Laboratory data

Nb3Sn (chemically deposited on wire) by measurement -> linear thermal expansion coefficient 7.1 10⁻⁶/K